Measured properties

Q: What unit cell has been measured for Li1.3Al0.3Sn0.3Ti1.4(PO4)3 (R-3c, powder, NASICON-type)?
A: a = 8.526 Å, c = 20.939 Å.

Task: give the experimental result for K1.5Rb1.5C60.
Answer: unit cell a = 14.35 Å

Q: What unit cell has been measured for Al2Cu (I4/mcm, θ)?
A: a = 6.07 Å, c = 4.87 Å.

Q: What unit cell has been measured for CsGdGeS4 (orthorhombic)?
A: a = 6.466 Å, b = 6.735 Å, c = 17.683 Å.

Task: give the experimental result for NaIn (Fd-3m, NaTl type, measured at 300 K, corrected to 10 K for thermal expansion, 10 K).
Answer: unit cell a = 7.29 Å

Q: What unit cell has been measured for Pt3(NH3)6(OH)3(NO3)3?
A: a = 9.683 Å, b = 12.513 Å, c = 8.832 Å.

Q: What unit cell has been measured for Y2FeBe2Si2O10 (gadolinite, synthetic)?
A: a = 9.92 Å, b = 7.484 Å, c = 4.747 Å.

Q: What unit cell has been measured for In2S3 (β, cubic)?
A: a = 10.72 Å.

Q: What unit cell has been measured for NdFe4.29Co5.71SiC0.5 (I41/amd, BaCd11 type)?
A: a = 9.964 Å, c = 6.44 Å.

Q: What unit cell has been measured for SrH2 (PbCl2 type)?
A: b = 6.364 Å, c = 3.875 Å.

Q: What unit cell has been measured for Mn5Ga6 (orthorhombic (1/1, 1/1) approximant)?
A: a = 12.6 Å, b = 12.5 Å, c = 14.8 Å.

Q: What unit cell has been measured for Cr23C6 (Fm-3m, complex fcc, D8_4 type)?
A: a = 10.655 Å.

Q: What unit cell has been measured for KF (Fm-3m, NaCl type, derived from density with Avogadro number 6.2e23)?
A: a = 5.31 Å.

Task: give the experimental result for Pb2Bi2Se5 (P-3m1, Pb2Bi2Se5 type).
Answer: unit cell a = 4.22 Å, c = 16.42 Å

Task: give the experimental result for Na9Sb(Ge2Te6)2 (monoclinic).
Answer: unit cell a = 9.541 Å, b = 26.253 Å, c = 7.582 Å

Q: What unit cell has been measured for Bi2Fe4O9 (powder, 15 h milled and sintered, in multiphase mixture)?
A: a = 7.969 Å, b = 8.438 Å, c = 5.998 Å.

Q: What unit cell has been measured for MoP (WC type, hexagonal)?
A: a = 3.23 Å, c = 3.207 Å.

Q: What unit cell has been measured for AgBiSe2 (Fm-3m, high-temperature phase, rock salt, 298 K)?
A: a = 5.82 Å.

Task: give the experimental result for NiP3 (NiP3 type, annealed at 200 C, traces of NiP2).
Answer: unit cell a = 7.821 Å

Task: give the experimental result for Ti6O11 (triclinic, A-1 setting, 298 K).
Answer: unit cell a = 5.566 Å, b = 7.144 Å, c = 24.066 Å

Task: give the experimental result for La2Ni7 (P63/mmc, Ce2Ni7 type, 293 K).
Answer: unit cell a = 5.058 Å, c = 24.734 Å

Task: give the experimental result for Pb2NiWO6 (tetragonal).
Answer: unit cell a = 8.006 Å, c = 7.92 Å

Task: give the experimental result for AlN (Fm-3m, rock salt (B1)).
Answer: unit cell a = 4.043 Å

Q: What unit cell has been measured for NaAl3(PO4)2(OH)4(H2O)2 (wardite, tetragonal)?
A: a = 7.04 Å.